Measured properties

As measured, Hg0.3Cd0.7Te ((111) face, air-exposed surface, with Sb, 293 K) is found to have a Schottky barrier for electrons of 0.72 eV.

As measured, GaAs ((100) face, n-type, S at interface, with Ag) is found to have a Schottky barrier for electrons of 0.99 eV.

As measured, GaSb (n-type, highest reported value, with In, 300 K) is found to have a Schottky barrier for electrons of 0.6 eV.

As measured, SiC (P63mc, (0001) face, 4H, as deposited, with Ni) is found to have a Schottky barrier for electrons of 1.6 eV.

As measured, GaN (film, 5e+17 carriers per cm³, n-type, MBE, as-grown surface, with Pt) is found to have a Schottky barrier for electrons of 0.5 eV.

As measured, ZnO ((000-1) face, O-terminated face, Mn deposited at room temperature, unannealed, with Mn, 298 K) is found to have a Schottky barrier for electrons of 1.1 eV.

As measured, Si (1e+16 carriers per cm³, n-type, no sputter cleaning before Nb deposition, with Nb) is found to have a Schottky barrier for electrons of 0.58 eV.

As measured, GaAs ((100) face, n-type, air-exposed surface, interfacial reaction likely, with Ru) is found to have a Schottky barrier for electrons of 0.98 eV.